Measurements on Pt50.7In40.7P8.6 (hexagonal) yield a unit cell of a = 6.836 Å, c = 5.52 Å.